Q: What unit cell has been measured for GaTaO4 (P42/mnm, rutile type)?
A: a = 4.568 Å, c = 2.964 Å.

Task: give the experimental result for EuB6 (Pm-3m, powder, CaB6 type).
Answer: unit cell a = 4.19 Å